Experimental results

In the laboratory, WS2 (2s, for S) shows a core-level binding energy of 227 eV.